Reported measurements

compound, source, static permittivity
"NaBr (Fm-3m, NaCl structure, at 1 kHz, 300 K)", lab-measured, 6.3957
"Ba0.98Sr0.02Sm2Ti4O12 (ceramic, at microwave frequencies)", lab-measured, 73
"AlPO4 (clamped (constant strain), along a)", lab-measured, 4.6
ZnTe (high frequency (radio frequency or higher)), lab-measured, 10.1
"NH4H2PO4 (tetragonal, unclamped, in the basal plane)", lab-measured, 56
CuSO4(H2O)5 (293 K), lab-measured, 7.8
"SiO2 (amorphous, film, thermally grown on silicon)", lab-measured, 3.82
"GaP (cubic -43m, constant stress (free))", lab-measured, 11.1